Going from Ba₂SnS₃F₂ to gallium trifluoride (GaF₃), the band gap rises from 3.21 eV to 9.8 eV.